Values from experiment

As measured, YbB12 (load 0.3 N, 298 K) is found to have a microindentation hardness of 32 GPa.
As measured, CoSi is found to have a microindentation hardness of 10 GPa.
FeSi2 (0.5 N load) was studied experimentally, and its microindentation hardness equals 11 GPa.
As measured, ZrSi2 (load 0.5 N, 293 K) is found to have a microindentation hardness of 11 GPa.